Laboratory data

By experiment, one obtains for Sr(Mn0.5W0.5)O3 ((NH4)3FeF6 type) a unit cell of a = 8.01 Å.
By experiment, one obtains for TlF (B24) a unit cell of a = 5.19 Å, b = 5.506 Å, c = 6.092 Å.
Measurements on Li3Tl (Fm-3m, Fe3Al type (D0_3)) yield a unit cell of a = 6.671 Å.
By experiment, one obtains for AgTe (orthorhombic) a unit cell of a = 8.9 Å, b = 20.1 Å, c = 4.62 Å.